{"formula": "AlPO4 (powder, AlPO-8 (AET framework))", "source": "experimental", "unit cell": "a = 33.29 Å, b = 14.704 Å, c = 8.386 Å"}
{"formula": "RhAs (MnP type (B31))", "source": "experimental", "unit cell": "a = 5.62 Å"}
{"formula": "K3As (P63/mmc, D0_18)", "source": "experimental", "unit cell": "a = 5.78 Å, c = 10.22 Å"}
{"formula": "Na2TiZn2GeO7 (Na2TiZn2(SiO4)O3 type)", "source": "experimental", "unit cell": "a = 20.453 Å, b = 11.844 Å, c = 5.221 Å"}
{"formula": "SmIr1.4Sn4.6 (cubic, approximate composition)", "source": "experimental", "unit cell": "a = 9.668 Å"}
{"formula": "EuF2 (Fm-3m, powder, CaF2 type, 303 K)", "source": "experimental", "unit cell": "a = 5.835 Å"}
{"formula": "Zn2In2S5 (hexagonal, polytype VI_b)", "source": "experimental", "unit cell": "c = 92.55 Å"}
{"formula": "Sr(Zn0.33Nb0.67)O3 (hexagonal ordered Ba(Sr0.33Ta0.67)O3 type perovskite)", "source": "experimental", "unit cell": "a = 5.66 Å, c = 6.95 Å"}
{"formula": "CrP (orthorhombic)", "source": "experimental", "unit cell": "b = 5.366 Å, c = 3.126 Å"}
{"formula": "Nb5Ge3 (I4/mcm, α, Mo5Si3 type)", "source": "experimental", "unit cell": "a = 10.148 Å, c = 5.152 Å"}
{"formula": "Al0.17Re0.83 (I-43m, A12 (α-Mn type))", "source": "experimental", "unit cell": "a = 9.6 Å"}
{"formula": "Na2BP2O7(OH) (orthorhombic)", "source": "experimental", "unit cell": "a = 6.824 Å, b = 20.791 Å, c = 13.145 Å"}
{"formula": "Mn (Fm-3m, γ, fcc, 1370 K)", "source": "experimental", "unit cell": "a = 3.859 Å"}
{"formula": "FeSi2 (P4/mmm, α)", "source": "experimental", "unit cell": "a = 2.695 Å"}
{"formula": "Ta5Sb4 (I4/m, Ti5Te4 type)", "source": "experimental", "unit cell": "a = 10.248 Å, c = 3.546 Å"}
{"formula": "Bi0.64NbS2 (P63/mmc)", "source": "experimental", "unit cell": "a = 3.313 Å, c = 17.35 Å"}
{"formula": "LaNiMg2 (MgCuAl2 type)", "source": "experimental", "unit cell": "a = 4.227 Å"}
{"formula": "Ba3Ni2Fe24O41 (Z-type hexaferrite)", "source": "experimental", "unit cell": "a = 5.88 Å, c = 52.1 Å"}
{"formula": "NH4I (Pm-3m, B2, below -13 C)", "source": "experimental", "unit cell": "a = 4.38 Å"}
{"formula": "Mo9O26", "source": "experimental", "unit cell": "a = 16.75 Å, b = 4.03 Å, c = 14.45 Å"}
{"formula": "Pd7Se4 (nonstandard setting P21221)", "source": "experimental", "unit cell": "a = 6.863 Å, b = 5.375 Å, c = 10.162 Å"}
{"formula": "InNbO4", "source": "experimental", "unit cell": "a = 5.142 Å, b = 5.747 Å, c = 4.818 Å"}
{"formula": "PdGe (B31)", "source": "experimental", "unit cell": "a = 6.25 Å, b = 5.77 Å, c = 3.47 Å"}
{"formula": "W0.62N0.5O0.5 (powder, cubic)", "source": "experimental", "unit cell": "a = 4.138 Å"}